Reported measurements

Experiment gives PbF2 (Fm-3m, fluorite, F1u mode) a zone-centre LO phonon of 337.5 cm⁻¹.
Experiments find that GaN (P63mc, film, wurtzite, A1, Mg-doped, on sapphire) has a zone-centre LO phonon of 739.2 cm⁻¹.
Experiments find that GaN (film, cubic (c-GaN), on GaAs(001), 298 K) has a zone-centre LO phonon of 741 cm⁻¹.
Experiments find that KBr has a zone-centre LO phonon of 159 cm⁻¹.
Experiments find that GaN (Mg-doped) has a zone-centre LO phonon of 730 cm⁻¹.
Experiment gives PbF2 (Fm-3m, fluorite) a zone-centre LO phonon of 337.5 cm⁻¹.
Experiment gives CdTe (unstrained bulk) a zone-centre LO phonon of 171 cm⁻¹.
Experiment gives AlAs a zone-centre LO phonon of 404.1 cm⁻¹.
Experiment gives Ge (Fd-3m, diamond) a zone-centre LO phonon of 300.7 cm⁻¹.
Experiments find that NaF has a zone-centre LO phonon of 414 cm⁻¹.
Experiments find that CdS0.27Se0.73 (A1, upper of two modes, along c) has a zone-centre LO phonon of 287 cm⁻¹.
Experiments find that ZnS (hexagonal, E1 and A1) has a zone-centre LO phonon of 351 cm⁻¹.
Experiments find that CsI has a zone-centre LO phonon of 85 cm⁻¹.
Experiments find that NaI (Fm-3m, NaCl structure, 100 K) has a zone-centre LO phonon of 170 cm⁻¹.
Experiment gives In0.2Ga0.8As (F-43m, film, zincblende, GaAs-type mode, 298 K) a zone-centre LO phonon of 292 cm⁻¹.
Experiments find that AlN (P63mc, wurtzite, E1, 300 K) has a zone-centre LO phonon of 911 cm⁻¹.